Measured properties

## SrMoO4 (I41/a, tetragonal)
Experimental results
unit cell: a = 5.39 Å, c = 12.02 Å